By experiment, one obtains for P2O5 (298 K) a formation enthalpy of -1542 kJ/mol.
Measurements on Ca3(PO4)2 (298 K) yield a formation enthalpy of -4119 kJ/mol.
By experiment, one obtains for AlI3 (polycrystal, 298.15 K) a formation enthalpy of -302.9 kJ/mol.
Measurements on CaSiO3 (pseudowollastonite, 298 K) yield a formation enthalpy of -1629.5 kJ/mol.
Measurements on UO2 (298 K) yield a formation enthalpy of -1084 kJ/mol.
By experiment, one obtains for WC (298 K) a formation enthalpy of -37.7 kJ/mol.
By experiment, one obtains for SiO2 (coesite, 298 K) a formation enthalpy of -905.59 kJ/mol.
Measurements on As (yellow, 298 K) yield a formation enthalpy of 14.6 kJ/mol.